Reported measurements

| composition | unit cell, measured |
|---|---|
| Rb2FeGe3S8 (monoclinic) | a = 7.236 Å, b = 16.88 Å, c = 12.206 Å |
| YbO (Fm-3m, rock salt, phase prepared at high pressure) | a = 4.877 Å |
| Mg3BPO7 (α (orthorhombic)) | a = 8.497 Å |
| Zr0.91Ce0.09O2 (P42/nmc, polycrystal, tetragonal, nominal composition, coexisting with monoclinic phase, 298 K) | a = 3.622 Å, c = 5.217 Å |
| CaSO4(H2O)2 (gypsum) | a = 6.284 Å, b = 15.2 Å, c = 6.523 Å |
| UCu3.1Ga1.9 (P6/mmm, CaCu5 type) | a = 5.144 Å, c = 4.131 Å |
| Sr2PdO3 (body-centered orthorhombic) | a = 3.97 Å, b = 3.544 Å, c = 12.84 Å |
| Ga3As4S3Se6 (monoclinic) | a = 16.4 Å, b = 8.46 Å, c = 9.01 Å |
| Sr2SnS3F2 (orthorhombic) | a = 5.936 Å, b = 18.842 Å, c = 5.949 Å |
| Ca(UO2)3(CO3)2O2(H2O)6 (fontanite) | a = 6.968 Å, b = 17.276 Å, c = 15.377 Å |
| SmMn2 (P63/mmc, MgZn2 type (C14)) | a = 5.511 Å, c = 8.976 Å |
| Cu2GeS3 (low-temperature, 298 K) | a = 5.327 Å, c = 5.215 Å |
| CaCsP3O9 | a = 7.523 Å, b = 12.77 Å, c = 10.056 Å |
| K2.38Sb3.62Ti0.38O11 | a = 21.055 Å, b = 10.233 Å, c = 10.121 Å |
| Fe0.7Mn0.212Al0.075C0.01Cu0.003 (Fm-3m, polycrystal, fcc austenite, 298 K) | a = 3.632 Å |
| LiB(OH)4(H2O)6 (P3) | a = 6.555 Å |